{"formula": "Mg0.072Ti0.50Fe2.428O4 (Fd-3m, spinel, natural crystal)", "source": "lab-measured", "Curie temperature [°C]": 135}
{"formula": "Ni0.78Fe0.22 (fcc, 78.5% Ni, quenched from 600 C)", "source": "lab-measured", "Curie temperature [°C]": 600}
{"formula": "Ni0.548Pd0.452", "source": "lab-measured", "Curie temperature [°C]": 217}
{"formula": "NiFe2O4 (ceramic, inverse spinel, typical guide value)", "source": "lab-measured", "Curie temperature [°C]": 580}
{"formula": "MnGaGe (tetragonal Mn2Sb-type, stoichiometric)", "source": "lab-measured", "Curie temperature [°C]": 185}
{"formula": "Fe (bcc (alpha))", "source": "lab-measured", "Curie temperature [°C]": 770}
{"formula": "Y3Fe5O12 (ceramic, 0.2% Ca added)", "source": "lab-measured", "Curie temperature [°C]": 287}
{"formula": "Ni0.44Cu0.10Zn0.60Fe1.72O3.72 (ceramic, approximate, common to whole composition series)", "source": "lab-measured", "Curie temperature [°C]": 200}
{"formula": "Ni0.7035Fe0.1479Cu0.1486", "source": "lab-measured", "Curie temperature [°C]": 413}
{"formula": "Mn0.62Zn0.38Fe2O4 (ferrimagnetic, Zn content approximate)", "source": "lab-measured", "Curie temperature [°C]": 172}
{"formula": "Co", "source": "lab-measured", "Curie temperature [°C]": 1075}
{"formula": "Ni", "source": "lab-measured", "Curie temperature [°C]": 358.2}
{"formula": "Y3AlFe4O12 (garnet)", "source": "lab-measured", "Curie temperature [°C]": 150}
{"formula": "MgFe2O4 (Fd-3m, polycrystal, spinel, quenched from 900 C)", "source": "lab-measured", "Curie temperature [°C]": 320}
{"formula": "MnBi (film, polycrystalline film)", "source": "lab-measured", "Curie temperature [°C]": 360}
{"formula": "Sm2(Co0.7Fe0.3)17", "source": "lab-measured", "Curie temperature [°C]": 840}